Laboratory data

According to lab measurements, SnO has a heat of fusion of 26.8 kJ/mol.
According to lab measurements, K2O2 has a heat of fusion of 20.5 kJ/mol.
In the laboratory, Cs2SO4 shows a heat of fusion of 36.4 kJ/mol.
According to lab measurements, AlI3 has a heat of fusion of 17 kJ/mol.
According to lab measurements, NbO has a heat of fusion of 85.4 kJ/mol.
According to lab measurements, Sc2O3 has a heat of fusion of 127 kJ/mol.
In the laboratory, Cu (Fm-3m, fcc) shows a heat of fusion of 12.88 kJ/mol.
According to lab measurements, H2O2 (solid) has a heat of fusion of 12 kJ/mol.
According to lab measurements, Nb2O5 has a heat of fusion of 104.3 kJ/mol.
According to lab measurements, V2O5 (orthorhombic) has a heat of fusion of 65.1 kJ/mol.
In the laboratory, P4O6 shows a heat of fusion of 19 kJ/mol.
According to lab measurements, CoBr2 has a heat of fusion of 43 kJ/mol.